(NH4)2CrF5(H2O)6 by measurement -> unit cell a = 11.997 Å, b = 6.928 Å, c = 13.574 Å
NdPt3 (Fd-3m, C15, arc-melted alloy of nominal RE:Pt 1:3) by measurement -> unit cell a = 7.621 Å
CdTe (P63mc, wurtzite) by measurement -> unit cell a = 4.6 Å, c = 7.5 Å
Cs6Ga2P4 (monoclinic) by measurement -> unit cell a = 11.173 Å, b = 8.661 Å, c = 18.939 Å
TiN (cubic) by measurement -> unit cell a = 4.238 Å
Gd (P63/mmc, hcp, 298 K) by measurement -> unit cell a = 3.64 Å, c = 5.78 Å
K0.33TaS2(H2O)0.6 (P-62c) by measurement -> unit cell a = 3.336 Å, c = 18.18 Å
Bi2Sr2CuO6 (tetragonal) by measurement -> unit cell a = 3.81 Å, c = 24.607 Å
Mg3Si2O5(OH)4 (orthochrysotile 2Orcl) by measurement -> unit cell a = 5.34 Å
CoU (I213) by measurement -> unit cell a = 6.357 Å
Mn5Si3 (P63/mcm, D8_8) by measurement -> unit cell a = 6.9 Å, c = 4.8 Å
CO2 (Pa-3) by measurement -> unit cell a = 5.62 Å
NaCa2Al5Si5O20(H2O)6 (thomsonite, orthorhombic) by measurement -> unit cell a = 13.07 Å, b = 13.08 Å, c = 13.18 Å
CaGa4 (BaAl4 type) by measurement -> unit cell a = 4.365 Å, c = 10.65 Å
TmN by measurement -> unit cell a = 4.8 Å
Pb4Ce6Si6O24(OH)2 (apatite, hydrothermally synthesized) by measurement -> unit cell a = 9.77 Å, c = 7.19 Å